Laboratory data

As measured, PrBa2Cu3O6 (ceramic, tetragonal, Pr sublattice ordering; Cu sublattice orders near room temperature) is found to have a Néel temperature of 10 K.

As measured, NiF2 is found to have a Néel temperature of 73 K.

UPt3 (weak magnetism) was studied experimentally, and its Néel temperature equals 5 K.

As measured, Fe (Fm-3m, film, γ (fcc), approximate, 1.8 nm epitaxial film on Cu(001)) is found to have a Néel temperature of 80 K.

Mn0.8Fe0.2WO4 (lower of two transitions) was studied experimentally, and its Néel temperature equals 8.5 K.

Tl2NiF4 (I4/mmm, K2NiF4 type) was studied experimentally, and its Néel temperature equals 100 K.

FeF3 (weak ferromagnet) was studied experimentally, and its Néel temperature equals 365 K.

As measured, Mn5Ge2 (hexagonal, B8_2 type, high-temperature phase, composition Mn2.6Ge) is found to have a Néel temperature of 480 K.

CeCu2Si2 (I4/mmm, ThCr2Si2 type, spin-density wave) was studied experimentally, and its Néel temperature equals 0.8 K.

As measured, Er2PdSi3 is found to have a Néel temperature of 8 K.

As measured, UNi2Al3 is found to have a Néel temperature of 5.2 K.

La2Cu2O5 (two-leg ladder compound) was studied experimentally, and its Néel temperature equals 117 K.

CrAs (Pnma, MnP type, double-helical magnetic order) was studied experimentally, and its Néel temperature equals 250 K.

Ce (P63/mmc, cph) was studied experimentally, and its Néel temperature equals 12.5 K.

As measured, Ru2MnSn is found to have a Néel temperature of 296 K.

Mn3GaN0.9 (perovskite, on heating, first-order transition) was studied experimentally, and its Néel temperature equals 326 K.

As measured, CsNiF3 (3D ordering of ferromagnetic chains) is found to have a Néel temperature of 2.65 K.

Mn2Pd3 (lower of two transitions) was studied experimentally, and its Néel temperature equals 613 K.

As measured, YbAl0.94Fe0.06B4 (β, magnetic transition, antiferromagnetic type presumed) is found to have a Néel temperature of 9.5 K.

UO2 was studied experimentally, and its Néel temperature equals 31 K.

As measured, CoF3 (rhombohedral, G-type) is found to have a Néel temperature of 460 K.

As measured, CeRhAl4Si2 (P4/mmm, KCu4S3 type, upper of two successive antiferromagnetic transitions, zero field) is found to have a Néel temperature of 14 K.

As measured, FeTaO4 (P42/mnm) is found to have a Néel temperature of 180 K.

CuSO4 (approximate) was studied experimentally, and its Néel temperature equals 36 K.